Values from experiment

Experiments find that Cr0.328Fe0.149Ni0.523 (polycrystal, for Fe, 1286 to 1536 K) has a diffusion prefactor D0 of 0.82 cm²/s.

Experiments find that InAs (F-43m, zincblende, for Mg) has a diffusion prefactor D0 of 1.98e-06 cm²/s.

Experiment gives SiO2 (amorphous, film, ion implanted, O2, for As) a diffusion prefactor D0 of 0.037 cm²/s.

Experiments find that Fe (Im-3m, ferrite, 0.7-3.0 at% Ti, for Ti, 1348 to 1498 K) has a diffusion prefactor D0 of 3.1 cm²/s.

Experiment gives Cd (for Au, in the basal plane, 448 to 583 K) a diffusion prefactor D0 of 3.2 cm²/s.

Experiment gives Ni75.9Al24.1 (Pm-3m, L1_2, for Nb) a diffusion prefactor D0 of 260000 cm²/s.

Experiments find that Ti (Im-3m, β, for Ti, 1228 to 1784 K) has a diffusion prefactor D0 of 0.00045 cm²/s.

Experiment gives Si (tritium isotope, slow hydrogen species, intrinsic float-zone Si, for H, 673 to 773 K) a diffusion prefactor D0 of 2.3e-05 cm²/s.

Experiment gives Cr0.0093Fe0.9907 (polycrystal, α, paramagnetic, for Fe) a diffusion prefactor D0 of 4.3 cm²/s.

Experiments find that PbSe (1e+18 carriers per cm³, p-type, for Pb, 673 to 1073 K) has a diffusion prefactor D0 of 5e-06 cm²/s.

Experiment gives Fe (Im-3m, polycrystal, δ, for P, 1643 to 1733 K) a diffusion prefactor D0 of 2.9 cm²/s.

Experiments find that MgO (for Ni) has a diffusion prefactor D0 of 1.8e-05 cm²/s.

Experiment gives Fe (Im-3m, polycrystal, α, paramagnetic, for P, 1078 to 1153 K) a diffusion prefactor D0 of 287 cm²/s.

Experiments find that Cu (for Ni) has a diffusion prefactor D0 of 3.8 cm²/s.

Experiment gives ZrO2 (film, oxide layer on Zr, for O, 673 to 1173 K) a diffusion prefactor D0 of 0.001 cm²/s.

Experiment gives Fe (Im-3m, α, for Ni, 1083 to 1173 K) a diffusion prefactor D0 of 1.3 cm²/s.